Values from experiment

| formula | birefringence, lab-measured |
|---|---|
| Al2O3 (R-3c, corundum, gem sapphire) | 0.008 |
| Pb3ZnNb2O9 (rhombohedral, optically positive, no applied field, 298 K) | 0.013 |
| Mg(OH)2 (at 589 nm, brucite) | 0.02 |
| Al2O3 (sapphire) | 0.009 |
| MgSiO3 (at 589 nm, enstatite) | 0.009 |
| CsHgCl3 (at 589 nm) | 0.002 |
| K(Li1.5Al1.5)(Si3Al)O10(OH)2 (trilithionite) | 0.02 |
| KAlSi3O8 (orthoclase, representative value for natural mineral) | 0.007 |
| KNbO3 (at 1064 nm, orthorhombic) | 0.1323 |
| Al2SiO5 (P-1, at 589 nm, kyanite) | 0.017 |
| AlO(OH) (Pnma, diaspore, n_gamma minus n_alpha) | 0.054 |
| CaSiO3 (at 589 nm, wollastonite, gamma minus alpha) | 0.016 |
| SiO2 (at 1053 nm, quartz) | 0.0087 |
| Al2O3 (corundum, natural ruby, Cr-doped) | 0.008 |
| Be3Al2Si6O18 (beryl (heliodor), yellow natural gem variety) | 0.005 |
| Al2O3 (at 589 nm, corundum, yellow gem sapphire) | 0.008 |
| Ca4YO(BO3)3 (at 532 nm) | 0.043 |
| PbMoO4 (at 589 nm, wulfenite) | 0.12 |
| KH2PO4 (at 1064 nm) | 0.034 |
| CaAl2Si2O7(OH)2(H2O) (at 589 nm, lawsonite) | 0.02 |
| Cu3(CO3)2(OH)2 (at 589 nm, azurite) | 0.106 |
| KAlSiO4 (at 589 nm, kalsilite) | 0.005 |
| ZrSiO4 (zircon) | 0.055 |
| Be3Al2(SiO3)6 (at 589 nm, beryl, natural gem, pink variety) | 0.008 |